Measured properties

formula, source, elastic constant C44 [GPa]
"Si (Fd-3m, diamond)", experimental, 79.5
"ZrC (Fm-3m, rock salt)", experimental, 159.3
ZrC (298 K), experimental, 146.4
"AuCd (bcc, ordered)", experimental, 43.9
"LiTaO3 (trigonal, 298 K)", experimental, 94
"Na (cubic, 299 K)", experimental, 4.19
Mg2SiO4 (forsterite), experimental, 66.9
"AgI (bcc, 613 K)", experimental, 6.3
"Si (Fd-3m, A4 (diamond))", experimental, 79
KBr (673 K), experimental, 4.6
"Ti (hexagonal, 1073 K)", experimental, 30.7
"Na3KAl4Si4O16 (nepheline, 298 K)", experimental, 37.2
Te (295 K), experimental, 31.3
"Ag (fcc, 298 K)", experimental, 46.1
"CdSe (hexagonal, 298 K)", experimental, 13.4
Te (trigonal), experimental, 31.2
"InSb (F-43m, cubic ZnS structure)", experimental, 30.2
(NH4)H2PO4 (tetragonal), experimental, 8.61
CdTe (cubic), experimental, 19.9
Cd (80 K), experimental, 23.7
"CsCl (Pm-3m, CsCl type, adiabatic, 298 K)", experimental, 8.04
"Pb (fcc, 298 K)", experimental, 14
Na (bcc), experimental, 4.9
"BaSO4 (barite, 298 K)", experimental, 11.7